When P4O6S4 (tetragonal crystal, for P-O) is measured, the bond length is 1.61 Å.
When NaBr (Fm-3m, rocksalt, for Na-Br, 293 K) is measured, the bond length is 2.989 Å.
When S4N4FeCl3 (P21/c, β, for Fe-N) is measured, the bond length is 1.96 Å.
When LiMnPO4 (lithiophilite, shortest in octahedron, for Mn-O) is measured, the bond length is 2.13 Å.